compound & method & activation energy of diffusion [eV] \\
\hline
Mg2SiO4 (MgSiO3 buffered, for Si, along [010], 1523 to 1793 K) & experiment & 4.9 \\
Si (transient enhanced diffusion, supersaturated implanted SPE-regrown layer, not equilibrium, for Bi) & experiment & 2 \\
Lu2O3 (for O, 1293 to 1573 K) & experiment & 1.29 \\
KF (Fm-3m, NaCl structure, for K, 853 to 1113 K) & experiment & 1.78 \\
La0.9Sr0.1Ga0.8Mg0.2O2.85 (perovskite, tracer diffusion, for O) & experiment & 0.74 \\
Si (amorphous, formed by ion implantation, H below 0.06 at.%, for H) & experiment & 2.7 \\
Cu0.9Au0.1 (fcc, chemical diffusion (interdiffusion), short-range-ordered alloy, for Au) & experiment & 2.09 \\
SiO2 (amorphous, for H+) & experiment & 0.73 \\